Measured properties

compound & method & hyperfine field [T] \\
\hline
HoCo12B6 (R-3m, powder, SrNi12B6 type, 18g site, dilute 57Fe dopant on Co site, for Fe, 4.2 K) & experiment & 6.6 \\